{"formula": "Si (lattice mobility)", "source": "experimental", "hole mobility [cm²/(V s)]": 480}
{"formula": "C (Fd-3m, diamond, approximate, 300 K)", "source": "experimental", "hole mobility [cm²/(V s)]": 1600}